Measured properties

Experiment gives CdIn2S4 (spinel, 300 K) an elastic constant C12 of 24.6 GPa. Experiment gives Ge (diamond) an elastic constant C12 of 44 GPa. Experiment gives NH4Cl (Pm-3m, CsCl type, hypersonic, about 18 GHz, 300 K) an elastic constant C12 of 10.23 GPa. Experiment gives NaCl (halite, 1050 K) an elastic constant C12 of 10.87 GPa. Experiment gives CsGa(SeO4)2(H2O)12 (alum) an elastic constant C12 of 11.3 GPa. Experiments find that Gd3Sc2Ga3O12 has an elastic constant C12 of 104.9 GPa. Experiment gives In (bct, 371 K) an elastic constant C12 of 39.6 GPa. Experiment gives Ag (cubic, 298 K) an elastic constant C12 of 93.4 GPa.